## ZnSe (at 1150 nm, CVD material)
Measured results
refractive index: 2.473

## ZnS (F-43m, zinc blende)
Measured results
refractive index: 2.368

## CaTiSiO5 (C2/c, at 486.1 nm, titanite, greatest principal value)
Measured results
refractive index: 2.0446

## KTiMn2Fe2(PO4)4(OH)3(H2O)15 (at 589 nm, matveevite, greatest principal value)
Measured results
refractive index: 1.618

## Al2O3 (sapphire, at 3 GHz, along c, 295 K)
Measured results
refractive index: 3.4

## K2.5Mg2.1Ca1.4Na0.3Al9.9Si26.5O72(H2O)28.03 (at 589 nm, mazzite, in the basal plane)
Measured results
refractive index: 1.5062

## As2S3 (amorphous, fiber glass)
Measured results
refractive index: 2.4

## Al4(OH)3(PO4)3(H2O)9 (at 589 nm, middle principal value)
Measured results
refractive index: 1.56

## MgF2 (at 400 nm)
Measured results
refractive index: 1.384

## K3Cu3AlO2(SO4)4 (at 589 nm, greatest principal value)
Measured results
refractive index: 1.641

## CdTe (below the gap)
Measured results
refractive index: 2.67

## GaAs (long-wavelength electronic limit n_inf, extrapolated)
Measured results
refractive index: 3.32

## Pb0.915La0.085(Zr0.65Ti0.35)0.97875O3 (ceramic, at 633 nm)
Measured results
refractive index: 2.5

## HgS (at 5300 nm, along c, 293 K)
Measured results
refractive index: 2.88

## K2Co(SO4)2(H2O)6 (at 589 nm, greatest principal value)
Measured results
refractive index: 1.5004

## AgGaSe2 (at 725 nm, along c)
Measured results
refractive index: 2.8932

## KAl3Si3O10(OH)2 (at 589 nm, muscovite, coarsely lamellar natural muscovite, least principal value)
Measured results
refractive index: 1.553

## Cu3(CO3)2(OH)2 (P21/c, at 589 nm, azurite, middle principal value)
Measured results
refractive index: 1.756

## P (at 589 nm, white, 298 K)
Measured results
refractive index: 2.144

## KI (film, near-infrared)
Measured results
refractive index: 1.65

## SiO2 (amorphous, film, sol-gel film)
Measured results
refractive index: 1.45

## LiAlSi4O10 (at 589 nm, petalite, monoclinic, greatest principal value)
Measured results
refractive index: 1.516

## Al2O3 (at 300 nm, in the basal plane, 298 K)
Measured results
refractive index: 1.8147

## PbSO4 (anglesite, red light, greatest principal value)
Measured results
refractive index: 1.892

## MgCO3 (at 589 nm, in the basal plane)
Measured results
refractive index: 1.7

## Al2O3 (R-3c, sapphire, IR window material)
Measured results
refractive index: 1.62

## Ca2SiO4(H2O) (at 589 nm, second orthorhombic phase ({100} laths), middle principal value)
Measured results
refractive index: 1.62

## CsI (at 589 nm, coordination number 8)
Measured results
refractive index: 1.788

## NH4HCO3 (at 589 nm, anisotropic crystal)
Measured results
refractive index: 1.5358

## Mg3B2O6 (at 589 nm, greatest principal value)
Measured results
refractive index: 1.67

## BaY2F8 (C2/m, at 632.8 nm, monoclinic, middle principal value, 300 K)
Measured results
refractive index: 1.5232

## KH2PO4 (at 500 nm, 298 K)
Measured results
refractive index: 1.5